Reported measurements

BN (F-43m, c-BN) | experimental | bulk modulus 377 GPa
Fe2SiO4 (olivine, adiabatic, Hill average of single-crystal constants, 298 K) | experimental | bulk modulus 137.9 GPa
Ag (adiabatic, from single-crystal constants, 298 K) | experimental | bulk modulus 102 GPa
IrAs3 (Im-3, skutterudite) | experimental | bulk modulus 150 GPa
Zn (298 K) | experimental | bulk modulus 64.8 GPa
CaSe (Fm-3m, rocksalt) | experimental | bulk modulus 51 GPa
NaF (Fm-3m, rock salt, adiabatic, from single-crystal elastic constants, 295 K) | experimental | bulk modulus 48.07 GPa
Mg (80 K) | experimental | bulk modulus 36.7 GPa
Sc (P63/mmc, hcp) | experimental | bulk modulus 54.6 GPa
SiO2 (C2/c, coesite, 298 K) | experimental | bulk modulus 91.35 GPa
Mg | experimental | bulk modulus 34.5 GPa
Na | experimental | bulk modulus 6.9 GPa
Fe | experimental | bulk modulus 170.6 GPa
Na (288 K) | experimental | bulk modulus 6.445 GPa
SnO2 (P42/mnm, cassiterite, isothermal, K' assumed 4) | experimental | bulk modulus 224 GPa
MnTe2 (marcasite) | experimental | bulk modulus 36 GPa
Os (hcp) | experimental | bulk modulus 373 GPa
Rh (fcc) | experimental | bulk modulus 282 GPa
MgF2 (P42/mnm, rutile, adiabatic, Hill average from single-crystal constants, 298 K) | experimental | bulk modulus 100.99 GPa
Gd (α, 298 K) | experimental | bulk modulus 37.9 GPa
Al (representative value) | experimental | bulk modulus 75.8 GPa
Kr (solid, 77 K) | experimental | bulk modulus 2.15 GPa
Al4.76Si1.24O9.62 (Pbam, mullite, isotropic average) | experimental | bulk modulus 170 GPa
GaSb (F-43m, zincblende) | experimental | bulk modulus 56.1 GPa
FeF2 (P42/mnm, rutile, isothermal, converted from adiabatic) | experimental | bulk modulus 99.6 GPa
BaSe (Fm-3m, NaCl type, mean cation polyhedral modulus, equals crystal's by symmetry) | experimental | bulk modulus 36 GPa
KCl (from single-crystal elastic constants, 195 K) | experimental | bulk modulus 19 GPa
UAsS | experimental | bulk modulus 105 GPa
SrTiO3 (adiabatic) | experimental | bulk modulus 174.1 GPa
Ge (Fd-3m, Ge-I, cubic diamond, pressure derivative fixed at 4) | experimental | bulk modulus 70 GPa
LiF (isothermal, 298 K) | experimental | bulk modulus 66.51 GPa
Co (ε, 298 K) | experimental | bulk modulus 183 GPa